TmMo6S8 is a metallic conductor, and has no bandgap. TlBiS2 exhibits a bandgap of approximately 0.4 eV.